Measured properties

[measured] Nb2.8Ge (Pm-3n, film, A-15, onset, transition ends at 19.8 K): superconducting temperature = 21 K
[measured] Am (Am-I): superconducting temperature = 0.79 K
[measured] LaSb2 (onset of very broad anisotropic transition; full Meissner only below 0.25 K): superconducting temperature = 2.5 K
[measured] Hf (film, α, maximum reported for thin films): superconducting temperature = 1.3 K
[measured] TiN (Fm-3m, NaCl type): superconducting temperature = 6.5 K
[measured] Os (P63/mmc, hcp): superconducting temperature = 0.655 K
[measured] (Pb0.675Cu0.325)Sr2(Y0.65Ca0.35)Cu2O7 (ceramic, 1212, onset, quenched from 800 C in air, nominal oxygen content): superconducting temperature = 45 K
[measured] NbC0.89 (approximate, before carbon implantation): superconducting temperature = 4 K
[measured] Tl2Ba2CaCu2O8 (polycrystal, Tl-2212, onset, in multiphase sample): superconducting temperature = 108 K
[measured] B0.1Si0.9V3 (Pm-3n, A15): superconducting temperature = 15.8 K
[measured] CeCu2Si2 (polycrystal, 1-2 at.% Cu excess, highest of series): superconducting temperature = 0.67 K
[measured] Pr0.1Eu0.9Ba2Cu3O7: superconducting temperature = 82 K